Reported measurements

Q: What elastic constant C12 has been measured for Gd3Ga5O12 (Ia-3d, garnet, sample labelled [110], 293 K)?
A: 114.9 GPa.

Task: give the experimental result for TeO2 (paratellurite, constant electric field).
Answer: elastic constant C12 51 GPa

Task: give the experimental result for AgMg (beta', 300 K).
Answer: elastic constant C12 56.35 GPa

Task: give the experimental result for Nb (bcc).
Answer: elastic constant C12 129 GPa

Task: give the experimental result for Fe (298 K).
Answer: elastic constant C12 140 GPa

Q: What elastic constant C12 has been measured for C (diamond, adiabatic, 298 K)?
A: 125 GPa.

Q: What elastic constant C12 has been measured for NH4Cl (solid, 155 K)?
A: 15.4 GPa.

Q: What elastic constant C12 has been measured for In (I4/mmm, body-centered tetragonal, adiabatic, 298 K)?
A: 40.1 GPa.